In the laboratory, Mo (film, initial value, for CO, 273 K) shows a heat of adsorption of 74 kcal/mol.
In the laboratory, Cr2O3 (chemisorption, for C2H4) shows a heat of adsorption of 10.8 kcal/mol.
According to lab measurements, W (physisorption, approximate value, for Kr) has a heat of adsorption of 4.5 kcal/mol.
In the laboratory, Mn (film, initial heat, for CO2, 298 K) shows a heat of adsorption of 63 kcal/mol.
According to lab measurements, Pd ((111) face, for H2) has a heat of adsorption of 21 kcal/mol.
In the laboratory, Rh (integral heat, almost independent of coverage, for CO) shows a heat of adsorption of 41 kcal/mol.
According to lab measurements, C (powder, graphite, graphitized carbon black, zero coverage, for n-C5H12) has a heat of adsorption of 9.2 kcal/mol.
In the laboratory, W (film, chemisorption, low coverage, for N2, 298 K) shows a heat of adsorption of 95 kcal/mol.
In the laboratory, Ni (for H2) shows a heat of adsorption of 18.4 kcal/mol.
In the laboratory, Nb (film, evaporated film, initial heat, for O2, 298 K) shows a heat of adsorption of 208 kcal/mol.
In the laboratory, W (desorption energy, dilute adlayer, for N) shows a heat of adsorption of 155 kcal/mol.
According to lab measurements, Au (film, chemisorption, low coverage, for C2H4, 298 K) has a heat of adsorption of 21 kcal/mol.